KFe(SO4)2 (C2/m, yavapaiite, calculated from the cell) by measurement -> density 2.891 g/cm³
B20H26 (tetragonal, 298 K) by measurement -> density 1.13 g/cm³
Ca2SiO4 (α, 1773 K) by measurement -> density 3.07 g/cm³
NH4BF4 (orthorhombic, 288 K) by measurement -> density 1.871 g/cm³
BaNi0.5Mo0.5O3 (perovskite, from unit-cell volume) by measurement -> density 6.699 g/cm³
BaBe2(PO4)2 (P6/mmm, minjiangite, calculated from X-ray cell) by measurement -> density 3.49 g/cm³
Ce4O4Se3 (X-ray density) by measurement -> density 6.42 g/cm³
Er (298 K) by measurement -> density 9.039 g/cm³